ZnO (donor, neutral Zn interstitial, first ionisation, approximate, for Zn interstitial) by measurement -> defect level below the conduction band 0.05 eV
GaAs (donor, approximate value, for Si) by measurement -> defect level below the conduction band 0.006 eV
Ge (donor (0/+), substitutional, for P) by measurement -> defect level below the conduction band 0.01 eV
SiC (15R, donor, activation energy, for N) by measurement -> defect level below the conduction band 0.047 eV
Si (electron-irradiated float-zone NTD silicon, for divacancy) by measurement -> defect level below the conduction band 0.44 eV
Si (acceptor, negatively charged divacancy, assignment disputed, for divacancy) by measurement -> defect level below the conduction band 0.42 eV
GaAs (from fitting over temperature range, for Cr, 77 to 300 K) by measurement -> defect level below the conduction band 0.8 eV
Si (donor, interstitial, dilute limit, for Li) by measurement -> defect level below the conduction band 0.033 eV
Si (for P-vacancy pair) by measurement -> defect level below the conduction band 0.44 eV
Si (charge transition -/0, for divacancy) by measurement -> defect level below the conduction band 0.42 eV
Si (electron trap, electron-irradiated n-type, one of two divacancy levels, for divacancy) by measurement -> defect level below the conduction band 0.39 eV
CdS (donor, S site, for I) by measurement -> defect level below the conduction band 0.03 eV
GaAs (donor, for Si) by measurement -> defect level below the conduction band 0.0059 eV
Si (interstitial lithium-interstitial oxygen complex, for Li_i-O_i) by measurement -> defect level below the conduction band 0.039 eV
SiC (4H, hexagonal site, X defect, semi-insulating sample, for hydrogenated carbon vacancy, 77 K) by measurement -> defect level below the conduction band 1.26 eV
Ge (acceptor, for Au) by measurement -> defect level below the conduction band 0.04 eV